Nd (P63/mmc, dhcp, ordering of hexagonal sites) | lab-measured | Néel temperature 19 K